When CoCl2(H2O)6 is measured, the Curie-Weiss temperature is -8.9 K. Researchers measured ErFeSi3 and found that its Curie-Weiss temperature is 65 K.